Values from experiment

compound	hole mass (experimental) [m_e]
CuI (γ)	2.4
PbS (p-type, band edge, L-point ellipsoid, transverse, 1.2 to 4.2 K)	0.075
In2Te3 (α, 417 K)	1.27
Ge (Fd-3m, diamond, along [111], heavy holes)	0.5
CuInTe2 (from free carrier effects, along c)	0.66
GaSb (F-43m, density-of-states)	0.39
PbS (Fm-3m, rock-salt, L-point valence band maximum, relative to <111>, transverse)	0.075
In0.53Ga0.47As (density-of-states)	0.535
CdTe (F-43m, zincblende, heavy holes)	0.81
Ge (diamond, heavy holes)	0.33
GaAs (F-43m, zincblende, conductivity, heavy holes, 77 K)	0.45
Si (light holes, 4.2 K)	0.153
GaSb (F-43m, zincblende, averaged, light holes)	0.05
P (black phosphorus, cyclotron mass, field perpendicular to ab plane, 1.3-3.2 meV)	0.427
GaP (B parallel to [111], light holes)	0.17
Ge (valence band top at k=0, heavy holes)	0.35
GaAs (single effective mass)	0.5
Si (approximate, averaged over anisotropy, heavy holes)	0.5
InSb (F-43m, zincblende, heavy holes, 300 K)	0.42
Pb0.83Sn0.17Te (Fm-3m, rock-salt, longitudinal)	0.16
Ge (Fd-3m, diamond, only one hole mass given)	0.37
Si (free-carrier (Drude) optical effective mass, approximate)	0.39
Ge (heavy holes, 300 K)	0.352
Ge (Fd-3m, diamond, conductivity, 300 K)	0.21
GaP (F-43m, heavy holes)	0.56
PbSe (band curvature mass, one valley, transverse, 298 K)	0.047
Bi2Te3 (band curvature, longitudinal, 298 K)	0.207
InP (F-43m, zincblende, along [100], light holes)	0.12
InSb (F-43m, zincblende, heavy hole, along [100], 20 K)	0.32
PbTe (Fm-3m, rock salt, longitudinal, 77 K)	0.22
SiC (approximate)	1.2
CrSi2 (density-of-states, approximate)	5